Experimental results

CeMn2Ge2 (I4/mmm, powder, ThCr2Si2 type) by measurement -> unit cell a = 4.13 Å, c = 10.93 Å
AsPd2 (C22, quenched) by measurement -> unit cell a = 6.65 Å, c = 3.57 Å